## Ag (for Xe, 773 to 1073 K)
Experimental results
diffusion prefactor D0: 0.036 cm²/s

## Cd (P63/mmc, for Cd, in the basal plane, 420 to 587 K)
Experimental results
diffusion prefactor D0: 0.18 cm²/s

## Co0.95Mn0.05 (interdiffusion, paramagnetic, Tc to 1423 K, for Co-Mn)
Experimental results
diffusion prefactor D0: 0.781 cm²/s

## Si (low doping concentration, for As)
Experimental results
diffusion prefactor D0: 8.85 cm²/s

## Nb (polycrystal, for P, 1573 to 2073 K)
Experimental results
diffusion prefactor D0: 0.051 cm²/s

## Mg (polycrystal, for Zn, 740 to 893 K)
Experimental results
diffusion prefactor D0: 0.41 cm²/s

## Fe (polycrystal, α, for Fe, 1082 to 1162 K)
Experimental results
diffusion prefactor D0: 5.4 cm²/s

## Cu (for Ni)
Experimental results
diffusion prefactor D0: 2 cm²/s